Values from experiment

Experiment gives Cu8GeS6 (theoretical density from X-ray cell) a density of 5.28 g/cm³.